How wide is the band gap in SmTe? It's approximately 0.63 eV.

For Sm₂O₃, the band gap is about 5.0 eV.

What is the band gap of SmTaO₄? It is about 3.68 eV.

SmMo₆Se₈ is a metal (Eg = 0 eV).